Reported measurements

Experiment gives SiC (ceramic, sintered, density 3.13 g/cm3) a Young's modulus of 410 GPa.

Experiments find that SiO2 (quartz, impurity grains embedded in geopolymer matrix, 298 K) has a Young's modulus of 96 GPa.

Experiment gives SiC (ceramic, direct-sintered, 3.15 g/cm3, 293 K) a Young's modulus of 410 GPa.

Experiments find that Au has a Young's modulus of 79 GPa.

Experiments find that ZrO2 (ceramic, orthopedic-grade ceramic) has a Young's modulus of 201 GPa.

Experiments find that Al2O3 (>99.8% purity) has a Young's modulus of 370 GPa.

Experiments find that SiC (ceramic, hot-pressed) has a Young's modulus of 400 GPa.

Experiments find that Al23O27N5 (ceramic) has a Young's modulus of 320 GPa.

Experiments find that HfCoSb (polycrystal, half-Heusler) has a Young's modulus of 192 GPa.

Experiment gives AlN (ceramic, translucent, Y impurity) a Young's modulus of 304 GPa.

Experiment gives CoAl (Pm-3m, B2) a Young's modulus of 294 GPa.

Experiment gives ZrO2 (823 K) a Young's modulus of 214 GPa.

Experiments find that Al0.4Hf0.6NbTaTiZr (from compression stress-strain curve, 1073 K) has a Young's modulus of 49 GPa.

Experiment gives Ba8Ga16Ge30 (298 K) a Young's modulus of 104 GPa.

Experiment gives Pt a Young's modulus of 172 GPa.

Experiments find that Fe (Im-3m, α, bcc, along [100]) has a Young's modulus of 135 GPa.